Measured properties

By experiment, one obtains for Ce (Fm-3m, α, fcc, low-temperature phase) a density of 8240 kg/m³.

By experiment, one obtains for GaAs (cubic -43m) a density of 5307 kg/m³.

By experiment, one obtains for U3Si2 (P4/mbm, β, D5a) a density of 12200 kg/m³.

Measurements on AlP (F-43m, sphalerite) yield a density of 2420 kg/m³.

Measurements on Sb2S3 (orange-red modification, precipitated with H2S) yield a density of 4120 kg/m³.

Measurements on Zr0.78Y0.38Pr0.06O2.22 (Fm-3m, cubic fluorite) yield a density of 5626 kg/m³.

By experiment, one obtains for Cu (300 K) a density of 8880 kg/m³.

By experiment, one obtains for Pd (600 K) a density of 11890 kg/m³.